Reported measurements

- In2Te3 (β, 300 K): optical gap (measured) 1.04 eV
- SnO2 (P42/mnm, film, rutile, nanocrystalline film spin-coated from colloid, annealed at 185 C, optical absorption): optical gap (measured) 3.9 eV
- BiSI (E parallel to c, along c): optical gap (measured) 1.56 eV
- C0.42H0.58 (amorphous, film, a-C:H, rf cathode PECVD, optical absorption): optical gap (measured) 4.0 eV
- In2O3 (film, direct, electron-beam evaporated, approximate, optical absorption extrapolation): optical gap (measured) 3.6 eV
- CdS (film, direct, chemical bath deposited, as deposited, average over bath pH 8.3-10.5, Tauc plot): optical gap (measured) 2.41 eV
- CdTe (film, cubic, as-deposited, electroplated at 55-85 C, UV-Vis absorption): optical gap (measured) 1.51 eV
- Pd3(PS4)2 (P-3m1, trigonal, approximate): optical gap (measured) 2.2 eV